Measured properties

Experiments find that MgCO3 (magnesite, natural, 298 K) has a thermal conductivity of 5.82 W/(m K). Experiment gives C (diamond, type IIb, 273 K) a thermal conductivity of 1510 W/(m K). Experiments find that SiC (298 K) has a thermal conductivity of 380 W/(m K). Experiments find that Cu26Cr2Ge6S32 (lattice part) has a thermal conductivity of 0.48 W/(m K).